formula & method & bulk modulus [GPa] \\
\hline
Ar (solid, temperature above 0 K) & experiment & 2.7 \\
SiO2 (P42/mnm, stishovite) & experiment & 316 \\